[measured] TbAl2 (along [111]): saturation moment per atom = 2.97 μB
[measured] (Fe0.9Ni0.1)4N (Pm-3m, powder, γ' perovskite-type, 80 K): saturation moment per atom = 1.71 μB
[measured] Ho3Fe5O12 (Ia-3d, garnet, 0 K): saturation moment per atom = 0.76 μB
[measured] FeMn2O4 (spinel): saturation moment per atom = 0.221 μB
[measured] La0.977Mn0.977O3 (Pnma, orthorhombic perovskite, mixed ferromagnetic and antiferromagnetic order, extrapolated to zero field, 5 K): saturation moment per atom = 0.692 μB
[measured] CoFe2O4: saturation moment per atom = 0.471 μB
[measured] Gd (bulk): saturation moment per atom = 7.55 μB
[measured] Fe (near 0 K, from saturation magnetisation): saturation moment per atom = 2.214 μB